formula	superconducting temperature (lab-measured) [K]
Mo0.009Si0.248V0.743 (Pm-3n, A15)	14
YBa2Cu3O7 (film, resistive midpoint, laser-deposited c-axis film on SrTiO3)	88
YBa2Cu3O6.864 (ceramic)	93.8
Mo3Al2C (β-Mn type, transition midpoint)	10
Hg (solid, approximate value)	4.1
MgB2 (film, epitaxial film thicker than 300 nm, maximum value)	41.8
K2RbC60 (Fm-3m, fcc)	21.5
NbN	15
TlBa1.2La0.8CuO5	52
Si (heavily boron-doped layer, 6e20 B per cm3, gas immersion laser doping, approximate)	0.35
Y2C2.68 (I-43d, Pu2C3 type, high-pressure synthesized)	11.5
Tm2Fe3Si5 (upper critical temperature of reentrant superconductor)	1.3
KBi2 (half of normal resistance lost)	3.6
Mo0.8Rh0.2 (bcc)	8.2
Ti (bulk)	0.4
SrPd2Sb2 (I4/mmm, ThCr2Si2 type)	0.6
Bi2Sr2Ca2Cu3O10 (ideal formula)	110
SmBaSrCu3O7 (approximate maximum value)	84
Hg0.104Tl0.896	2.96
YBa2(Cu0.98Co0.02)3O7 (orthorhombic, zero resistance, approximate, d about 0)	90
Tl0.5Pb0.5Ca0.8Pr0.2Sr2Cu2O7 (ceramic, zero resistance; oxygen content printed as y, nominal 7 used)	106
IMo6Se7 (Chevrel)	7.6
UBe13 (highest of sample-dependent values)	0.97
HgBa2Ca3Cu4O10	127
Be (film, thin film, approximate, depends on deposition temperature)	6
Ca5C60	8
Ti0.975Rh0.025 (α martensite, as-cast)	1.79
Ag5Pb2O6 (diamagnetic transition, superconductivity probable but not confirmed)	0.048
YBa2Cu2.82Zn0.18O7 (polycrystal)	40
Bi2Sr2CaCu2O8 (2212, zero resistance, textured fibre, annealed 840 C, nominal Bi-Sr-Ca-Cu 2-2-2-4)	80
Rb2KC60 (powder, fcc, nominal composition, sample 2)	26.4
Au0.167Pd0.166Te0.667 (Pm-3m, simple cubic, metastable phase)	4.6